Reported measurements

compound	density (measured) [g/cm³]
InI2 (298 K)	4.71
HgAl2S4 (Fd-3m, spinel, metastable high-pressure phase)	4.68